Ir (printed as specific gravity) by measurement -> density 22.65 g/cm³